Q: What refractive index has been measured for Na6Mg2(SO4)(CO3)4 (Fd-3, at 589 nm, tychite, natural crystal)?
A: 1.5.

Q: What refractive index has been measured for Y2O3 (film, at 550 nm, e-beam evaporated)?
A: 1.8.